Values from experiment

| formula | reflectance [%], lab-measured |
|---|---|
| Pb19Sb13S35Cl7 (at 580 nm, ardaite, R2, polarised, natural mineral) | 34.7 |
| CuAs2 (P21/c, at 400 nm, paxite, R1, polished section) | 46.4 |
| Au ((110) face, at 1240 nm, electropolished) | 99.2 |
| Ir (at 1000 nm, polished, near-normal incidence) | 79.4 |
| GaP (at 16000 nm, polished surface) | 22 |
| TlFe2S3 (at 580 nm, picotpaulite, R1, lower reflectance of polished section) | 24.6 |
| NiSbS (at 546 nm, ullmannite) | 44.6 |
| Cu3VS4 (P-43m, at 640 nm, sulvanite) | 34.6 |